Values from experiment

- Al2O3 (R-3c, ceramic, α, >99.7% pure, 500 g load): Vickers hardness (experimental) 1630 kgf/mm²
- MnO2 (pyrolusite, perpendicular to fibers): Vickers hardness (experimental) 76 kgf/mm²
- Al2O3 (ceramic, 99.5% alumina): Vickers hardness (experimental) 1600 kgf/mm²
- Cu0.787Ni0.213 (polycrystal, annealed, typical value): Vickers hardness (experimental) 75 kgf/mm²
- Ti: Vickers hardness (experimental) 57 kgf/mm²
- Al8FeMnSi2 (film, reaction-synthesised coating on Co-Cr-Mo alloy, formed at 1023 K and 1.50 kg/mm2): Vickers hardness (experimental) 1083 kgf/mm²
- Si3N4 (ceramic, HV10, bearing-grade ceramic): Vickers hardness (experimental) 1600 kgf/mm²
- CaF2 (fluorite): Vickers hardness (experimental) 265 kgf/mm²
- CrSi2 (P6222, C40, 100 g load): Vickers hardness (experimental) 1150 kgf/mm²
- ZnMn3O7(H2O)3 (chalcophanite, perpendicular to cleavage): Vickers hardness (experimental) 81 kgf/mm²
- Al2O3 (ceramic, >99% Al2O3, 0.1 kgf load): Vickers hardness (experimental) 1900 kgf/mm²
- FeAsS ((001) face, arsenopyrite, load 100 gf): Vickers hardness (experimental) 1081 kgf/mm²
- Al2O3 (ceramic): Vickers hardness (experimental) 2400 kgf/mm²
- C (graphite, natural mineral, 100 g load): Vickers hardness (experimental) 12 kgf/mm²
- TiN (δ): Vickers hardness (experimental) 2100 kgf/mm²
- LaB6: Vickers hardness (experimental) 2700 kgf/mm²